Reported measurements

Measurements on Al2O3 (liquid metal, at metal's melting point, with Ni) yield a work of adhesion of 1.192 J/m².
By experiment, one obtains for ThO2 (liquid metal, with Fe, 1823 K) a work of adhesion of 1.09 J/m².
Measurements on Al2O3 (polycrystal, liquid metal, with Pd) yield a work of adhesion of 0.477 J/m².
By experiment, one obtains for Al2O3 (solid metal, in H2, with Ag, 973 K) a work of adhesion of 0.435 J/m².
Measurements on C (graphite, liquid metal, with In, 1273 K) yield a work of adhesion of 0.105 J/m².
Measurements on Al2O3 (polycrystal, sintered at 1000 C in H2, with Ni) yield a work of adhesion of 0.435 J/m².
By experiment, one obtains for BeO (liquid metal, in He, with Fe) a work of adhesion of 0.97 J/m².
By experiment, one obtains for B4C (liquid metal, with Sn, 1373 K) a work of adhesion of 0.14 J/m².
By experiment, one obtains for C (diamond, liquid alloy, with Sn0.975Ti0.025, 1423 K) a work of adhesion of 0.865 J/m².
Measurements on C (graphite, liquid metal, with Sn, 1273 K) yield a work of adhesion of 0.065 J/m².
By experiment, one obtains for MgO ((100) face, solid metal particles, ultrahigh vacuum, with Cu) a work of adhesion of 1.92 J/m².
Measurements on TiC (ceramic, liquid metal, reactive wetting, after 120 min in argon, with Al0.964Cu0.036, 1073 K) yield a work of adhesion of 1.195 J/m².